formula	melting point (experimental) [°C]
Pa	1565